Values from experiment

formula	smallest direct gap (lab-measured) [eV]
Pb0.9Mn0.1Te (Fm-3m, NaCl type, p-type, optical, 120 K)	0.46
BaZrO3 (Pm-3m, cubic perovskite, Gamma-Gamma)	5.3
AlAs (F-43m, zincblende, at zone centre, extrapolated to 0 K, 0 K)	3.1
C (Fd-3m, diamond, Γ25'v to Γ15c transition)	7.3
AlAs (F-43m, sphalerite)	3.13
AlAs (F-43m, zinc blende, 300 K)	3.03
SiC (3C, 298 K)	6.0
SnS (film, (111)-oriented, electron-beam deposited)	1.38
AlSb (298 K)	2.21
CdO (polycrystal, degenerate n-type, lower electron concentration (1 to 4e19 cm-3), photocurrent quantum yield spectra)	2.06
CdGa2S4 (I-4, defect chalcopyrite, E perpendicular to c, polarized absorption, in the basal plane)	3.27
Si (at the Γ point)	3.4
CaTiO3 (Pnma, orthorhombic perovskite, Gamma-Gamma, approximate)	3.5
CdGa2Se4 (I-4, direct, photoconductivity)	2.5
Cu1.8Se	2.2
CdO (thermoreflectance, 100 K)	2.28
Bi2Fe4O9 (film, optical)	2.8
HgGa2S4	2.84
GaP (F-43m, zincblende, optical, 2 K)	2.87
AlP (F-43m, zincblende, 77 K)	3.62
Ga0.57Al0.43As (film, reflectivity, 300 K)	1.97
C (Fd-3m, diamond, approximate)	7.5
TlGaS2 (monoclinic, low temperature, exciton peak plus estimated exciton binding energy, exciton absorption)	2.62
CaO (at X, 2 K)	6.88
Si (vertical transition at Gamma, onset of strong direct absorption)	3.4
SnS	1.3
BaSe (at X, 2 K)	3.66
Mn2V2O7 (film, optical direct transition)	1.75
SnS (α, orthorhombic)	1.3
SnS (amorphous, film, vacuum evaporated)	2.18
Ag0.8In1.2Te2.2 (298 K)	0.98
Ga0.73In0.27P (film, photoluminescence, 80 K)	2.48